Reported measurements

ZnS (hexagonal) by measurement -> elastic constant C11 123.4 GPa
Cu (Fm-3m, fcc, 4.2 K) by measurement -> elastic constant C11 176.2 GPa
NaI (300 K) by measurement -> elastic constant C11 30.07 GPa
BaF2 (Fm-3m, fluorite, 300 K) by measurement -> elastic constant C11 89.15 GPa
Cr (Im-3m, bcc, 298 K) by measurement -> elastic constant C11 339.8 GPa
K0.8Na0.2NbO3 (orthorhombic, [001]c-poled multidomain, constant field) by measurement -> elastic constant C11 274 GPa
BaSO4 (barite, 298 K) by measurement -> elastic constant C11 88 GPa
Ti (P63/mmc, hcp, 573 K) by measurement -> elastic constant C11 146.8 GPa
Na0.91Ca0.09Al1.09Si2.91O8 (plagioclase, twinned natural crystal, treated as monoclinic) by measurement -> elastic constant C11 74.9 GPa
Si (Fd-3m, diamond, p-type, 410 ohm cm, 298 K) by measurement -> elastic constant C11 165.77 GPa
Hf (hexagonal, 298 K) by measurement -> elastic constant C11 181 GPa
KCl (298 K) by measurement -> elastic constant C11 39.9 GPa
Pb (Fm-3m, fcc, 298 K) by measurement -> elastic constant C11 48.3 GPa
RbF (295 K) by measurement -> elastic constant C11 55.3 GPa
Au (fcc) by measurement -> elastic constant C11 186 GPa
In (tetragonal, adiabatic, 300 K) by measurement -> elastic constant C11 45.35 GPa